Laboratory data

compound & method & linear thermal expansion coefficient [10⁻⁶/K] \\
\hline
Al2O3 & experiment & 4.3 \\
Cr (600 K) & experiment & 9.6 \\
KH2PO4 (along c, 250 K) & experiment & 41 \\
Al2O3 (sapphire, along c, 298 to 373 K) & experiment & 6.9 \\
SiO2 (polycrystal, high quartz (β), high-quartz range, above 573 C inversion, along a) & experiment & -0.38 \\
BaNdCo2O6 (double perovskite, oxygen-deficient (O6-delta), high-temperature range, may include chemical expansion, 773 to 1173 K) & experiment & 21 \\
Zn2SiO4 (willemite) & experiment & 3.2 \\
PrB6 (mean from 293 K to the range 773-1073 K) & experiment & 7.5 \\
CaCO3 (R-3c, calcite, along c, 273 K) & experiment & 26 \\
Si (100 K) & experiment & -0.4 \\
I (along b, 293 K) & experiment & 94 \\
Eu (Im-3m, bcc, 298 K) & experiment & 35 \\
Mn (I-43m, polycrystal, alpha, 273 to 573 K) & experiment & 25 \\
Al2O3 (R-3c, sapphire, along c, 293 K) & experiment & 6.4 \\
BaTiO3 (413 to 1473 K) & experiment & 14 \\
SiO2 (amorphous, fused silica, synthetic silica glass AQ, 323 to 573 K) & experiment & 0.6 \\
UN (298 K) & experiment & 7.5 \\
CaF2 (75 K) & experiment & 4.8 \\
AlN (P63mc, ceramic, wurtzite, 298 to 873 K) & experiment & 4.8 \\
Ti (polycrystal, commercially pure, typical mean, 273 to 813 K) & experiment & 9.7 \\
Ge (cubic) & experiment & 5.7 \\
Cd (hcp, in the basal plane, 273 to 373 K) & experiment & 17 \\
YB6 (mean from 293 K to the range 773-1073 K) & experiment & 6.2 \\
In (along c, 400 K) & experiment & -35 \\
Ni (298 to 373 K) & experiment & 13 \\
Si3N4 (P31c, α, mean) & experiment & 3 \\
YSi (approximate, 1173 K) & experiment & 8.4 \\
Au (1200 K) & experiment & 21 \\
Nd0.6Sr0.4Fe0.8Co0.2O3 (perovskite, oxygen content 3-x, 373 to 973 K) & experiment & 13 \\
C (graphite, annealed pyrolytic graphite, highly oriented, along c) & experiment & 24 \\
Na3Zr2Si2PO12 (NaSICON, along c, 298 to 1263 K) & experiment & 13 \\
Al2O3 (ceramic, 99.9% pure sintered body) & experiment & 8 \\